Reported measurements

formula, source, Debye temperature [K]
Mo (approximate value), experimental, 380
"LiF (for T near half the Debye temperature, calorimetric)", experimental, 680
"NaI (from elastic constants, elastic)", experimental, 157
"C (Fd-3m, diamond, Debye fit where heat capacity is half the Dulong-Petit value, calorimetric)", experimental, 1860
"Si (near 0 K, from T^3 law, calorimetric)", experimental, 636
"Lu2S3 (R-3c, ε, Al2O3 structure)", experimental, 266
"Fe0.9977W0.0023 (minor C, Si, Mn, 0.27% Ni impurities, elastic, 298 K)", experimental, 486
"Mo2C (per gram-atom basis, average or preferred value, calorimetric)", experimental, 569